Measured properties

When Ca3Fe2(SiO4)3 (at 589 nm, garnet, demantoid gem variety, typical value) is measured, the refractive index is 1.87.
When Na7Al5Si7O24(CO3)(H2O)3 (P63mc, at 589 nm, cancrisilite, along c) is measured, the refractive index is 1.49.
Researchers measured ZnS (polycrystal, at 500 nm) and found that its refractive index is 2.4161.
Researchers measured SiO2 (amorphous, approximate, optical range) and found that its refractive index is 1.45.
Researchers measured Na2ZrSi3O9(H2O)2 (at 589 nm, catapleite, monoclinic, greatest principal value) and found that its refractive index is 1.6269.
Researchers measured CsI (at 540 nm, Tl-activated scintillator) and found that its refractive index is 1.8.
When Ag3AsS3 (proustite, typical value, along c) is measured, the refractive index is 2.739.
When NH4HSO4 (at 589 nm) is measured, the refractive index is 1.473.
When Ba2NaNb5O15 (at 457.9 nm, along b) is measured, the refractive index is 2.4266.
Researchers measured InP (at 5000 nm, cubic) and found that its refractive index is 3.08.
When CaCO3 (at 589 nm, aragonite, mean over polarisations) is measured, the refractive index is 1.61.
When Ca2Mn(AsO4)2(H2O)2 (P21/c, at 589 nm, brandtite, greatest principal value) is measured, the refractive index is 1.729.